According to lab measurements, Na6P2Mo5O23(H2O)14 (at 589 nm, least principal value) has a refractive index of 1.6.

In the laboratory, RbH2PO4 (at 632.8 nm, in the basal plane) shows a refractive index of 1.5.

According to lab measurements, (NH4)2B10O16(H2O)5 (at 589 nm, larderellite, least principal value) has a refractive index of 1.5.

In the laboratory, ZnO (powder, average over directions) shows a refractive index of 2.

According to lab measurements, ZnS (ceramic, at 2000 nm, sintered, Irtran-2) has a refractive index of 2.3.

In the laboratory, AlO(OH) (at 589 nm, III, least principal value) shows a refractive index of 1.6.

According to lab measurements, SiO2 (film) has a refractive index of 1.4.

In the laboratory, Y3Al5O12 (Tm and Ho co-doped) shows a refractive index of 1.8.